Measured properties

LiNbO3 (R3c, stoichiometric composition, optically negative) was studied experimentally, and its birefringence equals 0.105. As measured, Na2Fe5Si8O22(OH)2 (riebeckite) is found to have a birefringence of 0.004. As measured, LiNbO3 is found to have a birefringence of 0.0765. As measured, Al2O3 is found to have a birefringence of 0.008. CaMg(CO3)2 (R-3, at 589 nm, dolomite) was studied experimentally, and its birefringence equals 0.179. As measured, Ca5(PO4)3F (fluorapatite, synthetic) is found to have a birefringence of 0.003. NaNO3 (R-3c, at 589 nm, nitratite, calcite type) was studied experimentally, and its birefringence equals 0.251. PbMoO4 (at 589 nm, wulfenite) was studied experimentally, and its birefringence equals 0.121.